Measured properties

Q: What electron mass has been measured for Si (averaged value)?
A: 1.08 m_e.

Q: What electron mass has been measured for In2Se3?
A: 0.24 m_e.

Task: give the experimental result for PbSe (band edge, longitudinal, 4 K).
Answer: electron mass 0.07 m_e

Task: give the experimental result for CdSe (apparent polaron cyclotron mass, H parallel c, photon energy 73.4 meV, above LO phonon, in the basal plane, 150 to 300 K).
Answer: electron mass 0.118 m_e

Task: give the experimental result for Bi0.923Sb0.077 (1e+14 carriers per cm³, cyclotron mass at Fermi level, L-point ellipsoid axis, along C3).
Answer: electron mass 0.007 m_e

Task: give the experimental result for Bi2Te3 (R-3m, trigonal).
Answer: electron mass 0.27 m_e

Q: What electron mass has been measured for GaSb?
A: 0.042 m_e.

Task: give the experimental result for CdTe (average weighted mass).
Answer: electron mass 0.11 m_e

Q: What electron mass has been measured for PbTe (fcc, longitudinal)?
A: 0.23 m_e.

Task: give the experimental result for InN0.03As0.97 (film, 1.7e+19 carriers per cm³, 298 K).
Answer: electron mass 0.326 m_e

Q: What electron mass has been measured for PbTe (transverse, 300 K)?
A: 0.028 m_e.

Q: What electron mass has been measured for SiC (3C, density-of-states, from 3C-SiC/Si heterojunction)?
A: 0.78 m_e.

Q: What electron mass has been measured for AlSb (F-43m, zinc blende, transverse)?
A: 0.26 m_e.

Q: What electron mass has been measured for CoSb3 (skutterudite, approximate, n-type (Te or Pd doped), from transport)?
A: 1.65 m_e.

Q: What electron mass has been measured for CdS (P63mc, wurtzite, in the basal plane)?
A: 0.205 m_e.

Q: What electron mass has been measured for PbS (band edge, longitudinal, 4 K)?
A: 0.105 m_e.

Q: What electron mass has been measured for GaAs (F-43m, zincblende, 300 K)?
A: 0.0632 m_e.

Q: What electron mass has been measured for Mg2Pb (Fm-3m)?
A: 0.04 m_e.

Task: give the experimental result for ZnS (zincblende, wurtzite, 300 K).
Answer: electron mass 0.28 m_e

Q: What electron mass has been measured for InSb (F-43m, zincblende, conductivity, 300 K)?
A: 0.013 m_e.

Task: give the experimental result for InAs (zincblende).
Answer: electron mass 0.021 m_e

Task: give the experimental result for C (Fd-3m, diamond, transverse).
Answer: electron mass 0.28 m_e

Task: give the experimental result for GaAs (density-of-states, approximate).
Answer: electron mass 0.067 m_e

Q: What electron mass has been measured for GaP (conductivity, X minima)?
A: 0.37 m_e.